According to lab measurements, ZnSe (deep level, dominant at high doping, approximate, for P) has a defect level above the valence band of 550 meV.

In the laboratory, ZnSe (film, acceptor, corrected to unstrained, extrapolated to 0 K, for Na) shows a defect level above the valence band of 127.9 meV.

In the laboratory, GaN (acceptor, approximate ionisation energy, for Mg) shows a defect level above the valence band of 170 meV.

In the laboratory, Ge (for B) shows a defect level above the valence band of 10 meV.

In the laboratory, GaAs (acceptor, neutral Mn acceptor, liquid-helium temperature, for Mn) shows a defect level above the valence band of 113 meV.

In the laboratory, ZnO (deep acceptor, Zn site, large lattice relaxation, for Li) shows a defect level above the valence band of 800 meV.

According to lab measurements, SiC (P63mc, 6H, acceptor, cubic-like site, for Ga) has a defect level above the valence band of 333 meV.

In the laboratory, CuInSe2 (acceptor, n-type crystal, tentative assignment, for In vacancy, 7 K) shows a defect level above the valence band of 33 meV.

According to lab measurements, AlN (P63mc, wurtzite, acceptor activation energy, for Mg) has a defect level above the valence band of 510 meV.

According to lab measurements, Si (acceptor, thermal ionisation energy, for Zn) has a defect level above the valence band of 316 meV.

In the laboratory, CuInSe2 (acceptor, from free-to-bound line with gap 1.058 eV, for Cu vacancy, 1.5 K) shows a defect level above the valence band of 57 meV.

According to lab measurements, GaAs (film, acceptor, apparent activation energy of hole emission, for Cu) has a defect level above the valence band of 440 meV.

According to lab measurements, Ge (acceptor, dislocation-free ultrapure Ge, for divacancy-hydrogen complex (V2H)) has a defect level above the valence band of 80 meV.

In the laboratory, GaAs (acceptor, substitutional on Ga site, neutral acceptor hole binding energy, for Mn) shows a defect level above the valence band of 112.4 meV.

According to lab measurements, GaN (film, acceptor, ground state, substitutional Mg, for Mg) has a defect level above the valence band of 224 meV.

According to lab measurements, CdS (acceptor, anion site, for As) has a defect level above the valence band of 1000 meV.